Laboratory data

composition & method & elastic constant C12 [GPa] \\
\hline
InSb (F-43m, cubic ZnS structure) & experiment & 36.5 \\
C (diamond, 298 K) & experiment & 125.2 \\